## NaAlSi2O6 (jadeite, shortest pair in AlO6 octahedron, for Al-O)
Measured results
bond length: 1.856 Å